Measured properties

Q: What refractive index has been measured for Zn5AgInS7 (at 1064 nm, hexagonal, in the basal plane)?
A: 2.32.

Q: What refractive index has been measured for BaTiO3 (at 633 nm, tetragonal, along c)?
A: 2.365.

Q: What refractive index has been measured for Na9(SO4)4(IO3) (at 589 nm, hectorfloresite, least principal value)?
A: 1.493.

Task: give the experimental result for CdTe (at THz frequencies).
Answer: refractive index 3.24

Q: What refractive index has been measured for Zn2SiO4 (at 589 nm, middle principal value)?
A: 1.689.

Q: What refractive index has been measured for K5Pr(SO4)4 (at 591 nm, least principal value)?
A: 1.552.

Task: give the experimental result for Pb9Ag3Cu8Cl21(OH)16(H2O) (at 589 nm, boleite, in the basal plane).
Answer: refractive index 2.05

Task: give the experimental result for BaTiO3 (tetragonal 4mm, along c, 303 K).
Answer: refractive index 2.365

Task: give the experimental result for PbSO4 (at 589 nm, anglesite, single value for anisotropic crystal).
Answer: refractive index 1.88

Q: What refractive index has been measured for NaCl (at 277.8 nm)?
A: 1.622.

Task: give the experimental result for Se (monoclinic, middle principal value).
Answer: refractive index 2.84

Q: What refractive index has been measured for Na2SO4 (Fddd, at 589 nm, thenardite, least principal value)?
A: 1.464.

Q: What refractive index has been measured for Si38N26O36 (amorphous, film, PECVD film at 300 C, Auger composition, hydrogen not counted, 298 K)?
A: 1.65.

Q: What refractive index has been measured for CdS (at 1000 nm, uniaxial crystal, along c)?
A: 2.352.

Q: What refractive index has been measured for SrSe (at 540 nm)?
A: 2.252.

Task: give the experimental result for KNbO3 (at 1064 nm, orthorhombic, greatest principal value, 293 K).
Answer: refractive index 2.2576

Task: give the experimental result for NH4H2AsO4 (at 589.3 nm, tetragonal, paraelectric, in the basal plane).
Answer: refractive index 1.5766

Task: give the experimental result for CaZrSi6O15(H2O)2.5 (at 589 nm, armstrongite, middle principal value).
Answer: refractive index 1.569

Task: give the experimental result for SrF2 (at 656.2 nm, 308 K).
Answer: refractive index 1.4365

Task: give the experimental result for K2La(NO3)5(H2O)2 (at 546.1 nm, greatest principal value).
Answer: refractive index 1.5682

Task: give the experimental result for CoPu(NO3)6(H2O)8 (at 589 nm, least principal value).
Answer: refractive index 1.55

Q: What refractive index has been measured for Fe2O3 (at 589 nm, hematite, greatest principal value)?
A: 3.19.

Q: What refractive index has been measured for Ca3(PO4)2 (at 589 nm, whitlockite, greatest principal value)?
A: 1.629.

Task: give the experimental result for BeAl2O4 (alexandrite (chrysoberyl), Cr-doped, along a).
Answer: refractive index 1.7367